Values from experiment

compound	unit cell (lab-measured)
Dy (P63/mmc, hcp, 298 K)	a = 3.59 Å, c = 5.648 Å
NiAl3 (D0_20)	a = 6.6 Å, b = 7.35 Å, c = 4.8 Å
TaS3 (orthorhombic)	a = 36.804 Å, b = 3.34 Å, c = 15.173 Å
Cu3Al (β1, unstable phase, about 300 C)	a = 5.84 Å
BaTiO3 (tetragonal perovskite, 298 K)	a = 3.994 Å, c = 4.038 Å
Ba9Ge23O53(OH)4 (P63cm)	a = 11.678 Å, c = 19.255 Å
Ni3Sn2 (P63/mmc, high-temperature hexagonal)	a = 4.146 Å, c = 5.253 Å
NaBi3O4Br2 (I4/mmm, LiBi3O4Cl2 type)	a = 3.933 Å, c = 12.58 Å
FeAsS (arsenopyrite, natural crystal, slightly As-rich)	c = 5.739 Å
AuZn3 (hexagonal)	a = 2.816 Å, c = 4.389 Å
Tl (Im-3m, bcc, form stable above 230 C)	a = 3.874 Å
ZnS (zincblende, 298 K)	a = 5.415 Å
SiO2 (low tridymite, orthorhombic)	a = 9.91 Å, b = 17.18 Å, c = 16.3 Å
NaAl3(PO4)2(OH)4(H2O)2 (P41212, wardite)	a = 7.03 Å, c = 19.04 Å
MnBi (polycrystal, LTP (low-temperature phase), hexagonal, annealed melt-spun ribbon, 298 K)	a = 4.285 Å, c = 6.123 Å
ZnO (film, textured sputtered film under residual tensile strain along c, 30% O2 in plasma gas)	c = 5.221 Å
Lu3Ni1.4Ga9.6 (La3Al11 type)	a = 4.06 Å, b = 11.99 Å, c = 9.29 Å
La (Fm-3m, β (fcc))	a = 5.294 Å
KO2	a = 5.71 Å, c = 6.76 Å
ZnGd2S4 (I-43d, Th3P4 type)	a = 8.4 Å
Ti2CdC (P63/mmc, H phase)	a = 3.099 Å
BaYb0.5Ta0.5O3 (perovskite, cubic or pseudocubic cell)	a = 4.17 Å
Mg3Si2O5(OH)4 (P31m, lizardite, natural serpentinite sample)	a = 5.329 Å
Li3ThF7 (P4/nmm, tetragonal)	a = 6.206 Å, c = 6.47 Å
Ti5P3 (P63/mcm, powder, Mn5Si3 type)	a = 7.23 Å, c = 5.095 Å
CsCl (Pm-3m, CsCl type, derived from density)	a = 4.129 Å
KNa2YSi8O19(H2O)5 (monteregianite-(Y))	a = 9.512 Å, b = 23.956 Å, c = 9.617 Å
H2 (Fm-3m, α, fcc, stable below 1.25 K)	a = 5.334 Å
Al4Ce (orthorhombic)	b = 13.025 Å
Y2Al0.6Si2.4O3.6N3.4 (tetragonal)	a = 7.629 Å, c = 4.929 Å
Al6Fe (orthorhombic, metastable)	a = 6.45 Å, b = 7.44 Å, c = 8.78 Å
ThGeO4 (I41/a, scheelite (α))	a = 5.137 Å